Values from experiment

SnAsF7 (R32) was studied experimentally, and its unit cell equals a = 9.123 Å, c = 16.983 Å.
MnTe (P63/mmc, α, NiAs type, 1291 K) was studied experimentally, and its unit cell equals a = 4.232 Å, c = 6.94 Å.
As measured, Ga(OH)3 (söhngeite) is found to have a unit cell of a = 7.47 Å.
As measured, MnCl2 (scacchite, rhombohedral) is found to have a unit cell of a = 3.711 Å, c = 17.59 Å.